Values from experiment

formula, source, ferroelectric Curie temperature [K]
"Bi4Ti3O12 (first-order, I4/mmm to Aba2)", experimental, 948